formula & method & density [g/cm³] \\
\hline
HgO (Pnma, montroydite, X-ray density from cell volume) & experiment & 11.193 \\
Ba2CaTeO6 (perovskite-type, X-ray density) & experiment & 6.04 \\
AlAsO4(H2O)2 (mansfieldite, mineral sample) & experiment & 3.031 \\
FeSbS (gudmundite) & experiment & 6.987 \\